| composition | unit cell, experimental |
|---|---|
| Ba4NaSb3O12 (cubic) | a = 8.221 Å |
| Cu2(AsO4)Cl | a = 6.877 Å, b = 6.589 Å, c = 4.929 Å |
| (NH4)2Ni(SO4)2(H2O)6 (monoclinic, H4_4) | a = 9.186 Å, b = 12.468 Å, c = 6.242 Å |
| CrCl0.66Br2.34 (R-3, BiI3 type) | a = 6.225 Å, c = 18.19 Å |
| KB5O8(H2O)4 (santite) | a = 11.1 Å, b = 11.18 Å, c = 9.08 Å |
| N2H5BF4 | a = 14.006 Å, b = 5.316 Å, c = 12.387 Å |
| TiSe2 (P-3m1, CdI2 type) | a = 3.53 Å, c = 6 Å |
| MnO (cubic) | a = 4.43 Å |
| Ca3(NH4)2(P2O7)2(H2O)6 | a = 7.67 Å, b = 11.51 Å, c = 11 Å |
| Rh0.36Se0.64 (Pa-3, pyrite (C2), Se-poor limit of homogeneity range, composition approximate) | a = 6.015 Å |
| CoSbS (pararammelsbergite type, 298 K) | b = 5.96 Å |
| GeSe0.75Te0.25 (hexagonal, short-c polytype) | a = 3.82 Å, c = 15.62 Å |
| U (orthorhombic, 298 K) | a = 2.854 Å, b = 5.87 Å, c = 4.955 Å |
| CoSb2O6 (P42/mnm, trirutile) | a = 4.64 Å, c = 9.25 Å |
| KNa4CaMn4Fe10Al(PO4)12(OH)2 (arrojadite) | a = 16.526 Å, b = 10.057 Å, c = 24.73 Å |
| NaNdSe2 (R-3m, NaFeO2 type) | a = 4.25 Å, c = 20.82 Å |
| ThN0.692H1.92 (fcc, composition inferred from hydrogen isobars) | a = 5.596 Å |
| K3As (hexagonal) | a = 5.794 Å, c = 10.242 Å |
| Ni(OH)2 (brucite type) | a = 3.12 Å |
| Tl2Pd3PtS6 (hexagonal) | a = 12.07 Å, c = 18.26 Å |
| BaLi2Si | a = 4.74 Å, b = 6.75 Å, c = 6.25 Å |
| ZnS (F-43m, zincblende, pure end member of linear composition fit) | a = 5.409 Å |
| Dy (P63/mmc, hcp, 293 K) | a = 3.595 Å, c = 5.656 Å |
| Na2CuP1.5As0.5O7 (powder, β-Na2CuP2O7 type, alternative monoclinic cell setting with beta 147.24 deg, 298 K) | a = 14.869 Å, b = 5.759 Å, c = 13.596 Å |